Experimental results

Experiments find that PdO (P42/mmc, tetragonal) has a unit cell of a = 3.043 Å.

Experiments find that U5Sb4 (hexagonal) has a unit cell of a = 9.237 Å, c = 6.211 Å.